Reported measurements

compound, source, unit cell
Tl0.3MoO3 (blue bronze), experimental, a = 18.54 Å
"NH4Br (P4/nmm, tetragonal, PH4I type, 128 K)", experimental, "a = 5.7 Å, c = 4.05 Å"
"WO2 (monoclinic, MoO2 type)", experimental, "a = 5.56 Å, b = 4.88 Å, c = 5.55 Å"
"Yb2Fe3Si5 (P4/mnc, Sc2Fe3Si5 type)", experimental, "a = 10.36 Å, c = 5.38 Å"
"Ca3Co3.8Ru0.2O9 (ceramic, misfit-layered, b2 of two misfit sublattices, nominal composition)", experimental, b = 2.81 Å
"Gd3TaO7 (pyrochlore, may have defect fluorite structure; pyrochlore-cell setting)", experimental, a = 10.64 Å
"ZrO2 (monoclinic, 298 K)", experimental, "a = 5.15 Å, b = 5.2 Å, c = 5.32 Å"
"CsCl (Pm-3m, CsCl structure, 293 K)", experimental, a = 4.12 Å
"TmBa2Cu3O6 (tetragonal, oxygen-deficient)", experimental, "a = 3.85 Å, c = 11.79 Å"
"KMnF4 (TlAlF4-related, P2_1/a setting)", experimental, "a = 7.68 Å, b = 7.65 Å, c = 5.78 Å"
SrUO4 (R-3m), experimental, "a = 3.99 Å, c = 18.37 Å"
"Cr0.5Pt0.5O2 (powder, orthorhombic CaCl2 type)", experimental, "a = 4.44 Å, b = 4.56 Å"
"K2Mg2(SO4)3 (P213, langbeinite)", experimental, a = 9.92 Å
"Sn2P2S6 (ferroelectric, Pn, 298 K)", experimental, "a = 9.38 Å, b = 7.49 Å, c = 6.51 Å"
"ZrCo2 (Fd-3m, MgCu2 (C15) type)", experimental, a = 6.9 Å
MnNb2O6 (columbite), experimental, b = 5.76 Å
"ZnTe (film, 3e+19 carriers per cm³, N-doped p-type epitaxial film, in-plane, along [100])", experimental, a = 6.09 Å
"Ca3SiO5 (powder, T1, triclinic, pseudo-orthohexagonal supercell, 293 K)", experimental, b = 14.27 Å
"Nb3Sn (Pm-3n, beta-tungsten type, cubic phase, above 43 K transformation)", experimental, a = 5.28 Å
"TiSe2 (P-3m1, CdI2 type)", experimental, c = 6 Å
KCe2(SO4)4, experimental, "a = 11.73 Å, b = 15.7 Å, c = 9.27 Å"
"FeO (NaCl type, rhombohedrally distorted)", experimental, a = 4.31 Å
"CuTi (δ, tetragonal)", experimental, "a = 4.44 Å, c = 2.81 Å"
YCa4O(BO3)3, experimental, "a = 8.05 Å, b = 15.96 Å, c = 3.52 Å"